The band gap of AlP is approximately 2.45 eV.

UAu₂Al is a metal, with no band gap.